Measured properties

FeSiO3 (orthorhombic) by measurement -> standard entropy 94 J/(mol K)
NaH (298 K) by measurement -> standard entropy 40 J/(mol K)
Pb3O4 (tetragonal) by measurement -> standard entropy 211 J/(mol K)
HgS (F-43m, metacinnabar, 298 K) by measurement -> standard entropy 88 J/(mol K)
Ag2FeSnSe4 (298 K) by measurement -> standard entropy 335 J/(mol K)
Cu2O (298.15 K) by measurement -> standard entropy 93 J/(mol K)
AlF3 (298 K) by measurement -> standard entropy 66 J/(mol K)
ZnFe2O4 (spinel, normal spinel, includes magnetic entropy, 298 K) by measurement -> standard entropy 151 J/(mol K)
Ca3Al2Si3O12 (grossular, 298 K) by measurement -> standard entropy 255 J/(mol K)
Eu(OH)3 (crystalline, 298.15 K) by measurement -> standard entropy 120 J/(mol K)
Cu3SbSe3 (298 K) by measurement -> standard entropy 311 J/(mol K)
Pr (298 K) by measurement -> standard entropy 73 J/(mol K)
K2Al2Si4O12 (leucite, 298 K) by measurement -> standard entropy 368 J/(mol K)
Bi2O3 (298 K) by measurement -> standard entropy 152 J/(mol K)
Ca10(PO4)6F2 (298.15 K) by measurement -> standard entropy 776 J/(mol K)
CsNO3 (hexagonal) by measurement -> standard entropy 146 J/(mol K)
NbSe2 (298.15 K) by measurement -> standard entropy 104 J/(mol K)
Pb (298.15 K) by measurement -> standard entropy 65 J/(mol K)
CaF2 (fluorite, 298.15 K) by measurement -> standard entropy 69 J/(mol K)
S (monoclinic β, 298 K) by measurement -> standard entropy 33 J/(mol K)
CaAl2(Al2Si2O10)(OH)2 (margarite, 298.15 K) by measurement -> standard entropy 264 J/(mol K)
In (tetragonal, marked uncertain, 298 K) by measurement -> standard entropy 58 J/(mol K)
SiO2 (α, 298.15 K) by measurement -> standard entropy 42 J/(mol K)
TiBr3 (298 K) by measurement -> standard entropy 176 J/(mol K)